Measured properties

Al2O3 (δ, 298 K) | experimental | heat capacity 81.8 J/(mol K)
Na2HPO4(H2O)12 (mean over the temperature range, 275 to 307 K) | experimental | heat capacity 557.9 J/(mol K)